SiC (3C, transverse) was studied experimentally, and its electron mass equals 0.247 m_e. Si (290 K) was studied experimentally, and its electron mass equals 0.31 m_e.